## Nb3Ge (film, approximate, film with significant inherent disorder)
Experimental results
superconducting temperature: 23 K

## SrC6 (graphite intercalation compound)
Experimental results
superconducting temperature: 1.65 K

## Nb (wire, residual resistance ratio 1400)
Experimental results
superconducting temperature: 9.3 K

## YBa2Cu3O7 (film, highest for c-axis oriented sputtered films, off-stoichiometric metals)
Experimental results
superconducting temperature: 80 K

## Ta (bulk)
Experimental results
superconducting temperature: 4.4 K

## YBa2(Cu0.983Fe0.017)3O7 (approximate; orthorhombic, oxygen content 7-delta)
Experimental results
superconducting temperature: 75 K

## Hg (solid, isotopic mass 199.5)
Experimental results
superconducting temperature: 4.185 K

## PtTa
Experimental results
superconducting temperature: 1 K

## Y2Ba4Cu7O15 (orthorhombic, maximum reported Tc)
Experimental results
superconducting temperature: 95 K

## La1.85Sr0.15Cu0.99Zn0.01O4 (onset, oxygen content 4-y)
Experimental results
superconducting temperature: 29 K

## UPt3 (upper of two split zero-field transitions)
Experimental results
superconducting temperature: 0.54 K

## HgBa2CuO4 (zero-resistance temperature, oxygen content nominal)
Experimental results
superconducting temperature: 95 K

## La (β, fcc)
Experimental results
superconducting temperature: 5.9 K

## Ti0.696Nb0.254Mo0.05 (polycrystal, bcc, cold-worked 99.9%)
Experimental results
superconducting temperature: 7.4 K

## MoN (hexagonal, ordered)
Experimental results
superconducting temperature: 12 K

## Sc20.667Zr20.667Nb20.667Rh19Pd19 (Pm-3m, CsCl type)
Experimental results
superconducting temperature: 9.2 K

## NbS2 (P63/mmc, 2H)
Experimental results
superconducting temperature: 6.1 K

## Pr2Ba4Cu7O15 (polycrystal, oxygen-deficient (15-delta, delta unstated), reduced in argon at 923 K, onset, approximate)
Experimental results
superconducting temperature: 10 K

## YZn
Experimental results
superconducting temperature: 0.33 K

## Bi2Sr2CuO6 (polycrystal, Bi2201, tunnelling sample)
Experimental results
superconducting temperature: 6.5 K

## Tl2Ba2Ca2Cu3O10 (zero pressure)
Experimental results
superconducting temperature: 116 K

## Rh2P (C1, formula printed as PRh2)
Experimental results
superconducting temperature: 1.3 K

## Bi2Sr2CaCu2O8 (film, 2212, approximate, MOCVD film)
Experimental results
superconducting temperature: 80 K

## SmO0.7F0.25FeAs
Experimental results
superconducting temperature: 49.7 K

## Ti0.75Nb0.25 (quenched)
Experimental results
superconducting temperature: 7.2 K

## Mo0.3Re0.7 (amorphous)
Experimental results
superconducting temperature: 8.6 K

## PrMo6S8 (R-3, Chevrel)
Experimental results
superconducting temperature: 4 K

## NbN (Fm-3m, polycrystal, delta, B1 (rock-salt), nitrided foil, N/Nb not measured, transition width 0.5 K)
Experimental results
superconducting temperature: 16.72 K

## U0.965Th0.035Be13 (upper of two successive transitions)
Experimental results
superconducting temperature: 0.55 K

## SmFeAsO0.85
Experimental results
superconducting temperature: 55 K

## V3Ga0.9Sn0.1 (Pm-3n, beta-W, approximate)
Experimental results
superconducting temperature: 11 K

## YBa2Cu3O7 (zero magnetic field)
Experimental results
superconducting temperature: 92 K